Measured properties

formula & method & bulk modulus [GPa] \\
\hline
NaNO3 & experiment & 26.7 \\
FeH (γ, third-order Birch-Murnaghan fit to 12-54 GPa decompression data, extrapolated to zero pressure, 300 K) & experiment & 99 \\
C (Fd-3m, diamond, isotopically pure 12C (13C fraction 0.0)) & experiment & 443.2 \\
Sn3Ce & experiment & 55 \\
Ge3N4 (Fd-3m, γ, spinel) & experiment & 295 \\
Si3N4 (α) & experiment & 248 \\
Mg0.91Fe0.09SiO3 (Pnma, bridgmanite, Birch-Murnaghan fit, K0' = 4) & experiment & 259 \\
Mg2SiO4 (olivine, 300 K) & experiment & 127 \\
Al (polycrystal, commercial purity foil) & experiment & 71.9 \\
Ti (polycrystal, hcp) & experiment & 107 \\
Sn (I41/amd, β (white tin), 293 K) & experiment & 58.2 \\
LaRu4Sb12 (Im-3, filled skutterudite) & experiment & 98 \\
SiO2 (quartz, isotropic polycrystalline average) & experiment & 36.6 \\
FeAl2O4 (hercynite, spinel, adiabatic, 298 K) & experiment & 210.3 \\
FeSiO3 (Pbca, ferrosilite (orthorhombic pyroxene), adiabatic, 298 K) & experiment & 101 \\
Fe (approximate) & experiment & 160 \\